Experimental results

formula	reflectance (measured) [%]
Pt (film, at 73.6 nm, opaque film)	12.8
Na (at 546 nm, solid; computed from measured optical constants)	96.9
Pt (at 600 nm, electrolytic, polished)	64.2
Al0.804Ga0.196As (at 826.6 nm, pseudo-optical function, no surface overlayer correction)	26.5